{"formula": "NbC (whiskers)", "source": "measured", "superconducting temperature [K]": 10.5}
{"formula": "AuSn4 (D1_c (PtSn4 type))", "source": "measured", "superconducting temperature [K]": 2.38}
{"formula": "V3Au (Pm-3n, A15, highly ordered state)", "source": "measured", "superconducting temperature [K]": 2.97}
{"formula": "Ba0.6K0.4Fe2As2 (I4/mmm, ThCr2Si2 type, x approximately 0.4)", "source": "measured", "superconducting temperature [K]": 38}
{"formula": "Ta0.972O0.028 (Im-3m, A2)", "source": "measured", "superconducting temperature [K]": 3.48}
{"formula": "V3Ga (Pm-3n, A15)", "source": "measured", "superconducting temperature [K]": 16}
{"formula": "SrFe2(As0.65P0.35)2 (optimal isovalent doping, approximate composition)", "source": "measured", "superconducting temperature [K]": 33}
{"formula": "W", "source": "measured", "superconducting temperature [K]": 0.015}
{"formula": "CaKFe4As4 (1144)", "source": "measured", "superconducting temperature [K]": 35}
{"formula": "Nb3Sn (polycrystal, A15, midpoint, doped with 0.6 at.% Ti)", "source": "measured", "superconducting temperature [K]": 18}
{"formula": "Mo68Si32 (amorphous, film)", "source": "measured", "superconducting temperature [K]": 6.7}
{"formula": "Tl2Ba2Ca2Cu3O10 (polycrystal, 2223, slightly Tl- and Ca-deficient)", "source": "measured", "superconducting temperature [K]": 119}